Laboratory data

[measured] Bi2Sr2CuO6 (2201): superconducting temperature = 10 K
[measured] B2Ba0.67Pt3 (hP12 (B2BaPt3 type)): superconducting temperature = 5.6 K
[measured] Th (Fm-3m, fcc (α-Th)): superconducting temperature = 1.4 K
[measured] C0.7N0.3Sr2CuO5.55 (powder, M-1201 type, tetragonal, onset, nominal starting composition, high-pressure synthesis): superconducting temperature = 31 K
[measured] K2Mo15S19 (R-3c): superconducting temperature = 3.3 K
[measured] Ru2Sc (P63/mmc, C14): superconducting temperature = 1.7 K
[measured] LuNi2B2C: superconducting temperature = 16 K
[measured] V3Ge (Pm-3n, A-15): superconducting temperature = 6 K